Reported measurements

According to lab measurements, Ca0.4Nd0.6FFeAs (P4/nmm, ZrCuSiAs type, approximate) has a superconducting temperature of 56 K.
In the laboratory, WC (cubic) shows a superconducting temperature of 10 K.
According to lab measurements, NbSe2 (hexagonal) has a superconducting temperature of 7 K.
In the laboratory, Ti (zero field) shows a superconducting temperature of 0.39 K.